Experimental results

Experiment gives CaCO3 (R-3c, calcite, 298 K) an elastic constant C14 of -20.8 GPa.
Experiment gives Ag3AsS3 (R3c, proustite, 298 K) an elastic constant C14 of 0.18 GPa.
Experiments find that Fe2O3 (trigonal, 298 K) has an elastic constant C14 of -12.47 GPa.
Experiments find that SiO2 (α-quartz, adiabatic, constant electric field, left-handed quartz, 298 K) has an elastic constant C14 of -18.04 GPa.